Experimental results

As measured, GaAs (Cmcm, GaAs-II (Cmcm), to cinnabar, first appearance on pressure decrease) is found to have a transition pressure of 11.9 GPa. As measured, PbVO3 (P4mm, tetragonal, to cubic perovskite, onset on compression, 298 K) is found to have a transition pressure of 2 GPa.